Experimental results

- C (P63/mmc, at 700 nm, graphite, in the basal plane): reflectance (measured) 24.5 %
- Pd (film, at 381 nm): reflectance (measured) 61.5 %